[measured] PtCo: Curie temperature = 475 °C
[measured] Co0.913Ti0.087 (solid solution): Curie temperature = 890 °C
[measured] Eu0.85Tm2.15Fe4.45Ga0.55O12 (film, garnet, approximate, nominal composition, LPE film on (111) GGG): Curie temperature = 215 °C
[measured] Fe0.942Si0.058: Curie temperature = 750 °C
[measured] Fe (α (ferrite)): Curie temperature = 770 °C
[measured] Fe0.512Ni0.488: Curie temperature = 500 °C
[measured] V1.16Cr(CN)6 (mixed-valence V(II,III) Prussian blue analogue): Curie temperature = 42 °C
[measured] Ni0.78Fe0.22 (fcc, 78.5% Ni, quenched from 600 C): Curie temperature = 600 °C
[measured] Fe77Gd15B8 (amorphous, melt-spun): Curie temperature = 293 °C
[measured] Co (crystalline): Curie temperature = 1130 °C
[measured] Ni50.7Mn27.8Ga21.6: Curie temperature = 101 °C
[measured] YCo5 (P6/mmm, CaCu5 type): Curie temperature = 648 °C
[measured] Co0.909Ti0.091 (7.5 wt% Ti, furnace-cooled, solid solubility limit): Curie temperature = 900 °C
[measured] Sm2Fe17N3 (N content 3-δ, nearly full occupancy): Curie temperature = 476 °C
[measured] Fe0.858S (pyrrhotite, natural, unshocked, 0.13 at.% Ni): Curie temperature = 320 °C
[measured] Fe2.92Ti0.08O4 (Fd-3m, inverse spinel): Curie temperature = 524 °C
[measured] Fe3P (tetragonal): Curie temperature = 420 °C
[measured] Fe2O3 (hematite, weak ferromagnetism of canted antiferromagnet): Curie temperature = 675 °C
[measured] Mn3CuN (perovskite type, first-order transition): Curie temperature = -124 °C
[measured] MgFe2O4 (spinel, fraction 0.19 of A sites occupied by Mg): Curie temperature = 339 °C
[measured] CrO2 (P42/mnm, rutile, approximate): Curie temperature = 126 °C
[measured] Fe2O3 (powder, γ, cubic): Curie temperature = 590 °C
[measured] Co0.523Fe0.373Cr0.104 (γ (fcc)): Curie temperature = 175 °C
[measured] Gd: Curie temperature = 20 °C
[measured] Mg1.4Fe1.2Sn0.4O4 (Fd-3m, spinel, slowly cooled): Curie temperature = -50 °C
[measured] Li0.5Fe2Cr0.5O4 (spinel): Curie temperature = 500 °C
[measured] Fe0.908S (P63/mmc, NiAs type, 52.4 at.% S): Curie temperature = 270 °C
[measured] Mg1.2667Fe1.6Nb0.1333O4 (Fd-3m, ceramic, spinel, slowly cooled from 1200 C): Curie temperature = 298 °C
[measured] Mn1.11Al0.89 (τ, tetragonal, metastable phase, 72 wt% Mn): Curie temperature = 380 °C
[measured] BaFe12O19 (ceramic, approximate, commercial sintered magnet): Curie temperature = 450 °C
[measured] Ni0.897Ti0.103: Curie temperature = 30 °C
[measured] Fe0.942Si0.058 (polycrystal, 3% Si taken as wt%): Curie temperature = 750 °C